{"formula": "Si (interstitial-limited, interstitial-substitutional mechanism, reanalysed data, for Au, 973 to 1573 K)", "source": "lab-measured", "activation energy of diffusion [eV]": 1.13}
{"formula": "GaAs (film, MBE-grown, Si-doped, AlN-capped anneal, for Si, 1023 to 1323 K)", "source": "lab-measured", "activation energy of diffusion [eV]": 1.8}
{"formula": "NaCl (vacancy pair contribution only, for Cl)", "source": "lab-measured", "activation energy of diffusion [eV]": 2.5}
{"formula": "Pb (foils and single crystals, for Pb)", "source": "lab-measured", "activation energy of diffusion [eV]": 1.2099}
{"formula": "Si (interstitial oxygen, normal diffusion, Czochralski silicon, for O)", "source": "lab-measured", "activation energy of diffusion [eV]": 2.53}
{"formula": "NaCl (for Cu, 623 to 923 K)", "source": "lab-measured", "activation energy of diffusion [eV]": 1.43}
{"formula": "PbSe (in vacuum, for Pb, 673 to 1073 K)", "source": "lab-measured", "activation energy of diffusion [eV]": 0.83}
{"formula": "Si (furnace annealing, from doped polysilicon layer, for As, along [111], 1123 to 1323 K)", "source": "lab-measured", "activation energy of diffusion [eV]": 3.37}
{"formula": "InAs (for Zn)", "source": "lab-measured", "activation energy of diffusion [eV]": 1}
{"formula": "Ni (for H)", "source": "lab-measured", "activation energy of diffusion [eV]": 0.37311}
{"formula": "CdS (diffusion of singly ionized Cd interstitials, not tracer self-diffusion, for Cd, 723 to 923 K)", "source": "lab-measured", "activation energy of diffusion [eV]": 0.6}
{"formula": "InP (semi-quantitative, D taken as depth squared/4t, S-doped Czochralski crystal, for S, 623 to 773 K)", "source": "lab-measured", "activation energy of diffusion [eV]": 2.3}
{"formula": "Ni (for D, 683 to 923 K)", "source": "lab-measured", "activation energy of diffusion [eV]": 0.399}
{"formula": "CaCO3 (R-3c, calcite, for Pb, 713 to 923 K)", "source": "lab-measured", "activation energy of diffusion [eV]": 1.2126}
{"formula": "CdS (for S, 1073 to 1173 K)", "source": "lab-measured", "activation energy of diffusion [eV]": 2.05}
{"formula": "ZrSiO4 (I41/amd, zircon, for He)", "source": "lab-measured", "activation energy of diffusion [eV]": 1.7519}